Measurements on C (diamond, fit to heat capacity over wide temperature range, calorimetric) yield a Debye temperature of 1830 K.

By experiment, one obtains for Sn (semiconducting) a Debye temperature of 212 K.

By experiment, one obtains for Pa (low-temperature limit, calorimetric) a Debye temperature of 185 K.

By experiment, one obtains for C (Fd-3m, diamond, for T near half the Debye temperature, calorimetric) a Debye temperature of 2050 K.